Experimental results

compound, source, standard entropy [J/(mol K)]
"NpO2 (cubic, 298 K)", experimental, 83
"Fe1.04Se (β, 298 K)", experimental, 72
"P (white, 298.15 K)", experimental, 41
MoBr3 (298 K), experimental, 163
"FeAs2 (loellingite, 298 K)", experimental, 80
TiH2 (298 K), experimental, 30
"Mn3O4 (hausmannite, 298 K)", experimental, 154
La2O3 (trigonal), experimental, 127
Ca(IO3)2 (298 K), experimental, 230
SbCl3 (298.15 K), experimental, 183
CsCl (298.15 K), experimental, 98
Ba(BrO3)2(H2O) (monoclinic), experimental, 288
"ZnSe (cubic, 298 K)", experimental, 71
"Ag (Fm-3m, fcc (A1), 298 K)", experimental, 43
SnBr2 (orthorhombic), experimental, 146
NbS2 (298.15 K), experimental, 71
"C (graphite, 298 K)", experimental, 5.8
"As (grey, 298.15 K)", experimental, 35
Sm2WO6, experimental, 238
VCl2 (hexagonal), experimental, 97
"Fe3C (α-cementite, 298 K)", experimental, 105
V4O7 (298 K), experimental, 211
Ag2S (β), experimental, 151
Ca2Al2(OH)10(H2O)2.5 (298 K), experimental, 450
"Ca (α, 298.15 K)", experimental, 41
"SiO2 (amorphous, 298.15 K)", experimental, 48
Te3Cl2 (298.15 K), experimental, 226
"Pt (fcc, 298 K)", experimental, 42
SrI2 (298.15 K), experimental, 164
"SiO2 (P3121, α-quartz, 298 K)", experimental, 42
"Sb4O6 (Fd-3m, senarmontite, 298 K)", experimental, 221
"XeF4 (solid, 298.15 K)", experimental, 167